Experimental results

| compound | temperature slope of the gap [meV/K], measured |
|---|---|
| Se (hexagonal) | -0.4 |
| InP (zincblende, 300 K) | -0.29 |
| In2S3 (β, direct gap, n-type, absorption, 77 to 360 K) | -0.7 |
| GaP (F-43m, zincblende, near room temperature, 298 K) | -0.357 |
| Gd2(MoO4)3 (ferroelectric phase, below 432 K, optical absorption edge) | -0.66 |
| PbTe (300 K) | 0.4 |
| InP (above 100 K) | -0.29 |
| WO3 (absorption edge, c-polarized light, range spans several phases, optical absorption, along c, 273 to 973 K) | -0.65 |
| RbH3(SeO3)2 (optical gap, below transition near -118 C, optical absorption edge) | -0.21 |
| Sb2S3 (absorption edge at ln alpha = 5, below 289 K, optical absorption edge) | -0.7 |
| CdTe | -0.36 |
| Ge (Fd-3m, diamond) | -0.36 |
| GaAs (300 K) | -0.395 |
| SbSeI (optical transmission, 120 to 290 K) | -0.7 |
| SnS2 (photoconductivity spectral response) | -1.02 |
| In2Te3 (α, Hall effect, 0 to 300 K) | -0.34 |
| CuInSe2 (absorption, 100 to 300 K) | -0.12 |
| Si (linear coefficient, intrinsic) | -0.28 |
| LiNbO3 (R3c, optical absorption edge shift, approximate, optical absorption edge, 300 to 667 K) | -1.3 |
| GaP (amorphous, film, optical gap, sputtered, fully annealed) | -0.31 |
| CdTe (linear fit around 300 K, 300 K) | -0.29 |
| Bi2Se3 (R-3m, trigonal) | -0.2 |
| Ag3AsS3 (proustite, absorption edge, 77 to 300 K) | -0.348 |
| Si (approximate value) | -0.3 |
| In2Te3 (F-43m, α, cubic) | -0.4 |
| Cd3As2 (inverted gap, between low and room temperature) | -0.6 |
| GaP (F-43m, zincblende, 300 K) | -0.55 |
| TeI (P-1, α, optical absorption) | -0.878 |
| Ge (indirect) | -0.37 |
| ZnTe (linear high-temperature part) | -0.41 |
| SiC (15R, absorption and luminescence, 6 to 650 K) | -0.33 |
| KIO3 (from absorption edge, linear region adjoining 180 C phase transition, optical absorption edge) | -1.16 |